Band gap
- BaIrO₃: 0.15 eV
- Ir₂Ga₉: 0 eV